AgInGeSe₄ is a semiconductor with an energy gap of around 1.58 eV. Cs₂MgGe₃Se₈ is a semiconductor. Its energy gap is about 2.04 eV. How wide is the energy gap in CuAlGeSe₄? It's approximately 2.25 eV. Palladium monoselenide has a wider energy gap (0.2 eV) than Sb2Se1.5Te1.5 (0.09 eV). KSmGeSe₄ has an energy gap of 2.2 eV.